W ((211) face, effective thermionic value) was studied experimentally, and its work function equals 4.8 eV. As measured, Nb (Im-3m, (100) face, bcc) is found to have a work function of 4.02 eV. As measured, Zn is found to have a work function of 4.26 eV. TiO2 (activated, Richardson constant 0.458, 1750 to 2000 K) was studied experimentally, and its work function equals 3.87 eV. LaB6 (thermionic emitter) was studied experimentally, and its work function equals 2.66 eV. Cd (film, film on Ta, relative to Ba reference) was studied experimentally, and its work function equals 4.08 eV. As measured, Si ((111) face, cleaved, 2x1 reconstructed surface, 298 K) is found to have a work function of 4.87 eV. As measured, CoSi2 (polycrystal) is found to have a work function of 4.62 eV. As measured, YB6 (cubic hexaboride) is found to have a work function of 2.22 eV. LaB6 ((110) face, Richardson work function, 1200 to 1700 K) was studied experimentally, and its work function equals 2.74 eV. InAs ((110) face, n-type) was studied experimentally, and its work function equals 4.9 eV. HfB2 (298 K) was studied experimentally, and its work function equals 3.6 eV.